Laboratory data

MnO (350 K) | experimental | volume thermal expansion coefficient 35.8 10⁻⁶/K